LiMgBi has a 0.4 eV forbidden gap.

Mg2In is a metallic conductor, and has no forbidden gap.